Experiment gives DyCoO3 (powder, fit above 645 K) a Curie-Weiss temperature of -245 K. Experiment gives Ga2Mn1.5Cr0.5O7 (Fd-3m, pyrochlore) a Curie-Weiss temperature of -151.59 K. Experiment gives (Mo0.6Pd0.4)0.99Fe0.01 (bcc, 1% Fe dissolved in the alloy, Curie-Weiss fit after subtracting host susceptibility) a Curie-Weiss temperature of -5 K. Experiment gives EuFe4Al8 (I4/mmm, ThMn12 type) a Curie-Weiss temperature of -148 K. Experiments find that TbCo2Si2 (I4/mmm, powder, ThCr2Si2 type) has a Curie-Weiss temperature of -73 K. Experiments find that FeBr2 (P-3m1, CdI2 type, in the basal plane) has a Curie-Weiss temperature of -3 K. Experiment gives Ge0.983Mn0.017Te (polycrystal, 1.3e+21 carriers per cm³, rhombohedrally distorted NaCl) a Curie-Weiss temperature of 7 K. Experiment gives DySb (Fm-3m, NaCl type) a Curie-Weiss temperature of -4 K. Experiments find that ErMn6Sn6 has a Curie-Weiss temperature of 241 K. Experiments find that Tb has a Curie-Weiss temperature of 230 K. Experiments find that TbB4 (P4/mbm, UB4 type) has a Curie-Weiss temperature of -43 K. Experiments find that Mn1.8Mg0.4Al0.8O4 (Fd-3m, cubic spinel, from susceptibility at 80-340 K) has a Curie-Weiss temperature of -328 K.